Band gap
- ZnGa2Te4: 1.35 eV
- BaGa2GeS6: 3.26 eV
- CeGa2: 0 eV
- Ga3Zr: 0 eV